Measured properties

compound	activation energy of diffusion (lab-measured) [eV]
PbS (Pb excess 1e18 per cm3, for S, 773 to 1023 K)	1.38
Ni (below Curie point, best fit to compiled data, for H)	0.408
InP (film, out-diffusion from Fe-doped substrate into LPE layer, for Fe, 873 to 983 K)	3.4
GaAs (undoped, self-diffusion, for Ga)	3.7
GaAs (low Si concentration, Si3N4 cap, for Si)	3.48
Si (amorphous, film, a-Si:H, 10 at.% H, n-type, 1e-3 PH3/SiH4 in gas, corrected to 1000 A diffusion distance, for H)	1.5
GaSb (for Ga, 923 to 973 K)	3.14
Ti (α, for H)	0.53685
NaCl (single-vacancy contribution, for Na, 943 to 1043 K)	2.1
Ge (for O, 473 K)	2.0685
Ni (for C, 873 to 1673 K)	1.4223
Ni (hydrogen-charged, after annealing to reduce H content, for H)	0.41
Si (for Si)	5
CdTe (saturated Cd vapour, for Mn, 773 to 1073 K)	2.76
Hg0.8Cd0.2Te (interstitial mechanism, at fixed Hg pressure, for Te, 673 to 763 K)	2.12
W (0.13 at.% Fe, for Fe, 2200 to 2800 K)	6.071
Mo (Im-3m, bcc, first term of two-exponential fit, for Mo, 1363 to 2723 K)	4.53
Fe (α, for N)	0.80842
Si (intrinsic, for P, 1223 to 1473 K)	3.69
Li2SO4 (fcc, for Rb)	0.075
Cu0.834Sn0.166 (β, for Sn, 813 to 1008 K)	1.22
Fe (Im-3m, α, bcc, interstitial, for C)	0.90584
Ti (hcp, for C)	1.8863
Pt (Fm-3m, fcc, for Pt)	2.96